Reported measurements

composition	Debye temperature (experimental) [K]
Zn (low-temperature limit where available, calorimetric)	310
C (diamond, low-temperature limit, calorimetric)	2230